Laboratory data

Experiment gives CdS (for Cd-S) a bond length of 2.52 Å.
Experiment gives NbPSe (Immm, powder, for Nb-Se) a bond length of 2.67 Å.
Experiments find that Bi2Mo3O12 (powder, ordered defect scheelite, Mo(2)-O(3) bond, for Mo-O) has a bond length of 1.97 Å.
Experiments find that Mo1.01Ti0.59Cr0.59Fe0.39Ni0.21Al0.22B2 (P4/mbm, tetragonal, U3Si2 type, for B-B) has a bond length of 1.73 Å.
Experiment gives Ce2O3 (La2O3 type, for Ce-O) a bond length of 2.39 Å.
Experiments find that Sb2Se3 (stibnite, for Sb-Se) has a bond length of 2.576 Å.
Experiments find that V3O5 (P2/c, low-temperature monoclinic, V(12)-O(22), second of three, for V-O, 298 K) has a bond length of 1.9806 Å.
Experiments find that CaHPO4 (strong hydrogen bond, O-O 2.461 A, for O-H) has a bond length of 1.182 Å.
Experiments find that RhSb (Pnma, MnP type, for Rh-Sb) has a bond length of 2.68 Å.
Experiments find that (Cr(NH3)4(OH))2Cl4(H2O)4 (mean metal-ammonia distance, for Cr-N) has a bond length of 2.08 Å.
Experiments find that FeOCl (shorter of the listed distances for this pair, for Fe-O) has a bond length of 1.96 Å.
Experiment gives Na2K4Te2O8(OH)2(H2O)14 (terminal O, for Te-O) a bond length of 1.91 Å.
Experiments find that NiCl2(H2O)2 (C2/m, longer of two Ni-Cl distances, for Ni-Cl) has a bond length of 2.41 Å.
Experiments find that BaVS3 (P63/mmc, hexagonal, for V-V) has a bond length of 2.81 Å.
Experiments find that Te4O9 (Te(IV) site, third of four bonds, for Te-O) has a bond length of 2.02 Å.
Experiments find that PuSi2 (I41/amd, ThSi2 type, for Pu-Si) has a bond length of 3.03 Å.
Experiments find that CaNi2P2 (I4/mmm, ThCr2Si2 type, for Ni-P) has a bond length of 2.29 Å.
Experiment gives Sr2Si5N8 (Pmn21, shortest Sr(1)-N bond, Sr(1)-N(5), for Sr-N) a bond length of 2.57 Å.
Experiment gives CuCl2 (shortest equatorial bonds of elongated CuCl6 octahedron, for Cu-Cl) a bond length of 2.3 Å.
Experiment gives Rb2Pt(CN)4(FHF)0.40 (intrachain Pt-Pt spacing, for Pt-Pt, along c) a bond length of 2.798 Å.
Experiments find that PrCo2Si2 (I4/mmm, ThCr2Si2 type, for Co-Si) has a bond length of 2.324 Å.
Experiments find that LaMnO3 (orthorhombic perovskite, middle of three Jahn-Teller distorted distances, for Mn-O) has a bond length of 1.96 Å.
Experiment gives CoSbS (Pbca, pararammelsbergite type, longest of three, for Co-Sb, 298 K) a bond length of 2.551 Å.
Experiments find that Pd2OCl2 (I41/amd, for Pd-Cl) has a bond length of 2.32 Å.
Experiments find that PaOBr3 (C2, to Br(1), for Pa-Br) has a bond length of 2.69 Å.
Experiments find that Bi2Te3 (longer bond, to central Te(II) layer, for Bi-Te) has a bond length of 3.24 Å.
Experiments find that CaCd2As2 (P-3m1, CaAl2Si2 type, for Ca-As) has a bond length of 3.06 Å.
Experiments find that CaIrO3 (Cmcm, post-perovskite, short Ir-O1 bond, for Ir-O, 298 K) has a bond length of 1.978 Å.
Experiment gives KLi6IrO6 (R-3m, stuffed α-Li6UO6 type, for Ir-O) a bond length of 2 Å.
Experiment gives CuN3 (tetragonal, within azide ion, for N-N) a bond length of 1.17 Å.
Experiments find that Co2Ge4Tb3 (C2/m, for Ge-Ge) has a bond length of 2.713 Å.
Experiments find that Na3AsO4(H2O)12 (for As-O) has a bond length of 1.669 Å.